Values from experiment

HgTe | experimental | melting point 943 K
Se (P3121, trigonal gray) | experimental | melting point 494.33 K
Ho2O3 | experimental | melting point 2663 K
NaHS | experimental | melting point 623.15 K
U3Si5 (hexagonal) | experimental | melting point 2043 K
MnSiO3 | experimental | melting point 1545 K
MnBi | experimental | melting point 718 K
RbCl (I) | experimental | melting point 990.5 K
PdLi2P2O7 | experimental | melting point 1153 K
Pb (fcc) | experimental | melting point 600 K
Fe (approximate) | experimental | melting point 1800 K
Mg2Al4Si5O18 (metastable congruent melting) | experimental | melting point 1740 K
HfC | experimental | melting point 4200 K
Xe (fcc) | experimental | melting point 161.7 K
SrTiO3 (cubic) | experimental | melting point 2310 K
InP (cubic) | experimental | melting point 1345 K
Al2O3 | experimental | melting point 2302 K
PuAl2 | experimental | melting point 1813 K
NiZr2 (I4/mcm, CuAl2 type (C16)) | experimental | melting point 1440 K
Cu2SnS3 | experimental | melting point 1120 K
Ni (polycrystal, 99.9% pure, annealed) | experimental | melting point 1728 K
HBO2 (II) | experimental | melting point 474.1 K
Al2Ce | experimental | melting point 1753 K
AgGaGeS4 | experimental | melting point 1136 K